composition & method & unit cell \\
\hline
Tl8GeTe5 (tetragonal) & experiment & a = 8.94 Å, c = 12.4 Å \\
Ba3Pb5 (Pu3Pd5 type) & experiment & a = 11.148 Å, b = 9.049 Å, c = 11.368 Å \\
PtAs2 (cP12) & experiment & a = 5.97 Å \\
MgAlSi (U, needle precipitate in Al alloy) & experiment & a = 6.75 Å, b = 4.05 Å, c = 7.94 Å \\